Experimental results

By experiment, one obtains for LiGaO2 (β) a band gap of 5.6 eV.